composition	refractive index (experimental)
Ca3MgSi2O8 (at 589 nm, merwinite, least principal value)	1.708
KCl (average, nominally visible light, 298 K)	1.49
GaAs (F-43m, at 900 nm, zincblende)	3.5
GaAs (at 248 nm)	2.27
TiO2 (at 589 nm, rutile, along c)	2.9
HNH2SO3 (at 589 nm, least principal value)	1.553
PdCl2 (at 589 nm, monoclinic, least principal value)	1.75
KHCO3 (P21/c, at 589 nm, kalicinite, greatest principal value)	1.573
ZnS (P63mc, at 400 nm, wurtzite, along c)	2.564
CrPO4(H2O)6	1.568
Co3(AsO4)2(H2O)8 (at 589 nm, erythrite, single listed value)	1.66
K0.011Na0.473Ca0.516Al1.516Si2.484O8 (at 589 nm, plagioclase, natural, unheated, middle principal value)	1.5558